Reported measurements

Q: What Vickers hardness has been measured for CuFeS2 (chalcopyrite, mean of range 174-245)?
A: 203 kgf/mm².